Reported measurements

In the laboratory, Au (298 K) shows a linear thermal expansion coefficient of 14.22 10⁻⁶/K.

In the laboratory, Pu (δ' (tetragonal), mean over axes, 738 to 758 K) shows a linear thermal expansion coefficient of -16 10⁻⁶/K.

According to lab measurements, CaF2 (Fm-3m, CaF2 structure, 298 K) has a linear thermal expansion coefficient of 18.35 10⁻⁶/K.

In the laboratory, NaCl (Fm-3m, rock salt, 273 K) shows a linear thermal expansion coefficient of 38.59 10⁻⁶/K.

In the laboratory, Pd (273 to 1273 K) shows a linear thermal expansion coefficient of 13.9 10⁻⁶/K.

In the laboratory, ZnO (zincite, in the basal plane) shows a linear thermal expansion coefficient of 6 10⁻⁶/K.

According to lab measurements, Al6Si2O13 (ceramic, mullite) has a linear thermal expansion coefficient of 5.76 10⁻⁶/K.

In the laboratory, BeO (ceramic, α, ~99% pure, 298 to 673 K) shows a linear thermal expansion coefficient of 7.4 10⁻⁶/K.

In the laboratory, Cs0.89Fe3.9Si3.08Al0.02O10(OH)2 (Cs-tetra-ferri-annite, along a, 296 to 708 K) shows a linear thermal expansion coefficient of -0.4 10⁻⁶/K.

In the laboratory, Zr (Im-3m, bcc, high-temperature bcc phase) shows a linear thermal expansion coefficient of 9 10⁻⁶/K.

According to lab measurements, Al (99% pure) has a linear thermal expansion coefficient of 24 10⁻⁶/K.

According to lab measurements, CaF2 (80 K) has a linear thermal expansion coefficient of 5.1 10⁻⁶/K.

According to lab measurements, Pu (δ) has a linear thermal expansion coefficient of -10 10⁻⁶/K.

In the laboratory, TiC (cubic) shows a linear thermal expansion coefficient of 8.6 10⁻⁶/K.

In the laboratory, BN (ceramic, cubic, 298 to 1273 K) shows a linear thermal expansion coefficient of 4.6 10⁻⁶/K.

According to lab measurements, MgAl2O4 (Fd-3m, ceramic, spinel) has a linear thermal expansion coefficient of 6.6 10⁻⁶/K.

In the laboratory, KMg3(Si3Al)O10F2 (fluor-phlogopite, mean, above 400 C, along c) shows a linear thermal expansion coefficient of 17 10⁻⁶/K.

According to lab measurements, Lu (P63/mmc, hcp, along a, 297 K) has a linear thermal expansion coefficient of 4.8 10⁻⁶/K.

According to lab measurements, Xe (solid, 20 K) has a linear thermal expansion coefficient of 94 10⁻⁶/K.

In the laboratory, ZrSiO4 (zircon, along c, 298 K) shows a linear thermal expansion coefficient of 4.15 10⁻⁶/K.

In the laboratory, Al2O3 (corundum (α), 293 to 1273 K) shows a linear thermal expansion coefficient of 8 10⁻⁶/K.

According to lab measurements, C (diamond, CVD diamond) has a linear thermal expansion coefficient of 1.5 10⁻⁶/K.

In the laboratory, LiCl (Fm-3m, NaCl structure, 288 K) shows a linear thermal expansion coefficient of 44.7 10⁻⁶/K.

In the laboratory, Al2O3 (ceramic) shows a linear thermal expansion coefficient of 8 10⁻⁶/K.